In the laboratory, SiC (polycrystal, average modulus, 298 K) shows a Young's modulus of 345 GPa.
In the laboratory, Ru shows a Young's modulus of 418 GPa.
In the laboratory, Fe (high-strength form, tensile strength 1330 kgf/mm2) shows a Young's modulus of 199 GPa.
According to lab measurements, SiO2 (amorphous, fibre) has a Young's modulus of 78 GPa.
According to lab measurements, Si (film, polycrystalline film, randomly oriented grains) has a Young's modulus of 164 GPa.
In the laboratory, Au (fcc) shows a Young's modulus of 77.47 GPa.
In the laboratory, NbBe12 (tetragonal, 1533 K) shows a Young's modulus of 172 GPa.
In the laboratory, Pt75P25 (amorphous, 293 K) shows a Young's modulus of 91.2 GPa.
According to lab measurements, Al (polycrystal, rolled) has a Young's modulus of 67.67 GPa.
In the laboratory, Mo (bcc) shows a Young's modulus of 346 GPa.
In the laboratory, W (973 K) shows a Young's modulus of 372.65 GPa.
In the laboratory, W2N (film, fcc, 298 K) shows a Young's modulus of 295 GPa.
In the laboratory, Hf (polycrystal, 298 K) shows a Young's modulus of 137 GPa.
According to lab measurements, Ti3AlCN has a Young's modulus of 330 GPa.
According to lab measurements, Al (293 K) has a Young's modulus of 72 GPa.
In the laboratory, Ni (1273 K) shows a Young's modulus of 147.1 GPa.
In the laboratory, Si3N4 (ceramic, bearing ball) shows a Young's modulus of 294 GPa.
In the laboratory, WC (hexagonal) shows a Young's modulus of 722 GPa.
According to lab measurements, TiB2 (ceramic, hot isostatically pressed) has a Young's modulus of 490 GPa.
According to lab measurements, BeO (P63mc, bromellite) has a Young's modulus of 395 GPa.
In the laboratory, Ti shows a Young's modulus of 120 GPa.
In the laboratory, Al (soft, 99.99% pure) shows a Young's modulus of 67 GPa.
In the laboratory, Ni (fcc) shows a Young's modulus of 204 GPa.
According to lab measurements, MoS2 (few-layer sheets, in the basal plane) has a Young's modulus of 330 GPa.